Ag₂SO₃ is characterized by a band gap of about 3.31 eV. La(OH)SO₄ possesses a band gap of 5.18 eV.